Experimental results

Ge (at 9.37 GHz, 9.0 ohm cm) was studied experimentally, and its static permittivity equals 16.6. As measured, Sr(NO3)2 (Sr(NO3)2 structure, 298 K) is found to have a static permittivity of 5.18. As measured, BaSO4 (barite, at 400 MHz; macro axis, along b) is found to have a static permittivity of 12.2. Ba0.48Sr0.52Ti0.8Ga0.1Ta0.1O3 (ceramic, at 2.05 GHz, 89% dense) was studied experimentally, and its static permittivity equals 375.3. Pb0.91La0.09(Zr0.65Ti0.35)0.9775O3 (ceramic, from capacitance of stressed, partly reduced wafer) was studied experimentally, and its static permittivity equals 3800. As measured, Al0.5Ta0.5O2 (ceramic, microwave frequency) is found to have a static permittivity of 8.7. As measured, CuN3 is found to have a static permittivity of 9.3. As measured, CuCl (F-43m, zincblende, at 9.4 GHz, 298 K) is found to have a static permittivity of 8.4. As measured, LiNbO3 (36° Y-cut plate, along 36° rotated Y, 298 K) is found to have a static permittivity of 62. LiTaO3 (along c) was studied experimentally, and its static permittivity equals 44. Bi4Ti3O12 (approximate) was studied experimentally, and its static permittivity equals 200. CaZr0.985Ti0.015O3 (ceramic, microwave/millimetre-wave frequency) was studied experimentally, and its static permittivity equals 29. As measured, SrTiO3 (at 1.3 GHz, 90 K) is found to have a static permittivity of 1800. Ba3.948Sr0.252Sm9.2Ti18O54 (ceramic, at microwave frequency) was studied experimentally, and its static permittivity equals 80. SiO2 (amorphous, fused quartz, at 10 MHz) was studied experimentally, and its static permittivity equals 3.78. As measured, CaCO3 is found to have a static permittivity of 9.2. As measured, BaTi0.5Ni0.25W0.25O3 (ceramic, at microwave frequency) is found to have a static permittivity of 24.2. Bi0.5Pb0.5Dy0.025Fe0.475Ti0.5O3 (ceramic, tetragonal perovskite, at 10 kHz, 298 K) was studied experimentally, and its static permittivity equals 138.25. TiO2 (P42/mnm, rutile, long-wave electrical value, in the basal plane) was studied experimentally, and its static permittivity equals 89. As measured, Ca0.7La0.3Ti0.7Al0.3O3 (ceramic, at microwave frequency) is found to have a static permittivity of 44. As measured, Ba3Zn0.7Co0.3NbTaO9 (ceramic, perovskite, at microwave frequency, over 95.5% dense) is found to have a static permittivity of 36.58. Al2O3 (ceramic, alumina substrate, density 3.89 g/cm3) was studied experimentally, and its static permittivity equals 9.7. ZnO (film, effective value for high-frequency thickness-mode transducer, in the basal plane) was studied experimentally, and its static permittivity equals 8.33. LiI (Fm-3m, NaCl type) was studied experimentally, and its static permittivity equals 16.85. SiO2 (amorphous, at 100 Hz, 298 K) was studied experimentally, and its static permittivity equals 4. As measured, La0.68Ti0.96Al0.04O3 (ceramic, microwave frequency) is found to have a static permittivity of 72. As measured, As2S3 (amorphous, bulk glass, quasi-static, 298 K) is found to have a static permittivity of 7.9. CaMg(CO3)2 (dolomite, at GHz frequency) was studied experimentally, and its static permittivity equals 6.8. BaTiO3 (ceramic, poled, along poling axis, constant stress (free)) was studied experimentally, and its static permittivity equals 1900. Li0.06(Na0.5K0.5)0.94NbO3 (at 1-100 kHz) was studied experimentally, and its static permittivity equals 722.4. AgNO3 (at 500 kHz, 293 K) was studied experimentally, and its static permittivity equals 9. Pb0.96Ba0.04Zr0.50Ti0.50O3 (ceramic, tetragonal perovskite, poled, free (constant stress), along poling axis, with 0.4 wt% CeO2 and 0.2 wt% MnO2 added) was studied experimentally, and its static permittivity equals 850.